Reported measurements

compound & method & unit cell \\
\hline
HgPdF6 (R-3, LiSbF6 type) & experiment & a = 5 Å, c = 14.2 Å \\
W5Si3 (tetragonal) & experiment & c = 4.969 Å \\
Nd2Fe17C3 & experiment & a = 8.8 Å, c = 12.6 Å \\
Rb0.05TiS2 (powder) & experiment & a = 3.4 Å, c = 75.4 Å \\
LaTi2O4 (powder, K2NiF4 type, orthorhombically distorted) & experiment & a = 3.9 Å, b = 3.95 Å, c = 12.8 Å \\
GeAs2 (orthorhombic GeAs2 type) & experiment & c = 3.721 Å \\
Nd2Te3 (I-43d, Th3P4-defect structure) & experiment & a = 9.424 Å \\
NdBO3 (aragonite type, Pmcn) & experiment & a = 5.041 Å, b = 8.08 Å, c = 5.729 Å \\
Bi2.2Sr2Ca0.8Cu2O8 (orthorhombic, superstructure cell) & experiment & b = 25.79 Å \\
Na2ZnSn2S6 (orthorhombic) & experiment & c = 7.277 Å \\
Mn2O3 (β, cI80) & experiment & a = 9.41 Å \\
Mn3B4 (orthorhombic) & experiment & b = 12.86 Å, c = 2.96 Å \\